Experimental results

composition	unit cell (measured)
YCo3B2 (P6/mmm, 298 K)	c = 3.03 Å
K3Cu2F7 (I4/mmm, Sr3Ti2O7 type)	a = 4.156 Å, c = 20.52 Å
Bi1.7Pb0.25Sr1.47Ca2.54Cu3.1O10 (orthorhombic, unspecified oxygen excess)	a = 5.411 Å, b = 5.411 Å, c = 37.07 Å
RhHg2 (P4/mmm, PtHg2 type)	a = 4.551 Å, c = 2.998 Å
ThSi2 (P6/mmm, AlB2 type)	a = 4.136 Å, c = 4.126 Å
Ti0.55Ru0.45 (Pm-3m, CsCl type)	a = 3.076 Å
PdF2 (high-pressure cubic)	a = 5.322 Å
Mg4Si6O15(OH)2(H2O)6 (sepiolite)	a = 5.24 Å, b = 27.2 Å, c = 13.4 Å
Cs4Ge2Se6 (monoclinic)	a = 14.228 Å, b = 7.406 Å, c = 10.311 Å
PdO (0% H2O end of hydrated oxide series)	a = 3.036 Å, c = 5.327 Å
BC5N (hexagonal)	a = 2.42 Å, c = 6.76 Å
EuTa4O11 (tetragonal)	a = 52.6 Å, c = 7.75 Å
LaCo5 (hexagonal RT5 structure)	c = 3.976 Å
Zn2TiO4 (Fd-3m, spinel)	a = 8.475 Å
CoSi (P213, B20)	a = 4.45 Å
HfO2 (face-centered cubic)	a = 5.11 Å
NaF (Fm-3m, rock salt)	a = 4.624 Å
Am (Fm-3m, β, phase stable above 1347 K)	a = 4.893 Å
NiSe (mäkinenite)	a = 10.01 Å
NiSb (P63/mmc, NiAs type)	a = 3.94 Å, c = 5.14 Å
Ca1.66Na0.34Mg0.33AlSi1.67O7 (P-421m, melilite)	a = 7.72 Å, c = 5.04 Å
CuGaS2 (film, chalcopyrite, sphalerite subcell, spray-pyrolysed)	a = 5.33 Å
YTaO4 (powder, M' (monoclinic), doped with 5 mol% Eu3+ and Tb3+)	a = 5.298 Å, b = 5.461 Å, c = 5.112 Å
CuGd3GeS7 (hexagonal)	a = 9.943 Å
K2MgF4 (I4/mmm, K2NiF4 type)	a = 3.977 Å, c = 13.16 Å
NaOH(H2O)1 (orthorhombic)	a = 6.21 Å, b = 11.72 Å, c = 6.05 Å
ErBa2Cu3O7 (average of several reports)	a = 3.838 Å, b = 3.862 Å, c = 11.586 Å
Ga (orthorhombic)	a = 4.517 Å, c = 7.645 Å
KO2 (I4/mmm, C11a type, tetragonal)	a = 4.04 Å, c = 6.704 Å
SrCoO3 (Pm-3m, cubic perovskite)	a = 3.829 Å
Ca3Co2O6	c = 10.4 Å
Pb25.7Sn8.3Mn3.4Sb6.4S56.2 (ramosite, pseudo-hexagonal subcell, monoclinic)	a = 6.23 Å, b = 3.69 Å, c = 17.59 Å